Values from experiment

When Li (for Li, 343 to 443 K) is measured, the activation energy of diffusion is 13.49 kcal/mol.
Researchers measured Ti0.4U0.6 (γ, interdiffusion, for Ti, 1223 to 1348 K) and found that its activation energy of diffusion is 38.4 kcal/mol.
When Nb (for Nb) is measured, the activation energy of diffusion is 85 kcal/mol.
Researchers measured Th (polycrystal, β, for Fe) and found that its activation energy of diffusion is 17.1 kcal/mol.
When Fe0.962Ni0.038 (γ, 0.03 wt% C, for Ni, 1373 to 1723 K) is measured, the activation energy of diffusion is 67.7 kcal/mol.
When Pb (for Pb, 463 to 543 K) is measured, the activation energy of diffusion is 25.7 kcal/mol.
When Fe0.9503C0.0497 (polycrystal, for Fe, 1273 to 1573 K) is measured, the activation energy of diffusion is 53.8 kcal/mol.
Researchers measured CuZn (β-brass, effective value, ordered, long-range order 0.79-0.96, for Zn, 537 to 649 K) and found that its activation energy of diffusion is 36.3 kcal/mol.
Researchers measured NaAl11O17 (β-Al2O3, for Na, in the basal plane, 473 to 673 K) and found that its activation energy of diffusion is 3.81 kcal/mol.
Researchers measured Cu0.754Pt0.246 (for Cu, 1220 to 1369 K) and found that its activation energy of diffusion is 54.7 kcal/mol.
Researchers measured Ti (Im-3m, β, for Sn, 1673 to 1923 K) and found that its activation energy of diffusion is 45 kcal/mol.
When Ni (chemical diffusion, 0-0.1 wt% C, for C, 1123 to 1373 K) is measured, the activation energy of diffusion is 35.67 kcal/mol.
When V (for V, 973 to 1323 K) is measured, the activation energy of diffusion is 64.6 kcal/mol.
Researchers measured Ag0.97Sn0.03 (for Ag, 893 to 1073 K) and found that its activation energy of diffusion is 38.4 kcal/mol.
When Fe (Im-3m, bcc (α), for C) is measured, the activation energy of diffusion is 19.8 kcal/mol.
Researchers measured Li (Im-3m, bcc, for Na, 323 to 449 K) and found that its activation energy of diffusion is 12.6 kcal/mol.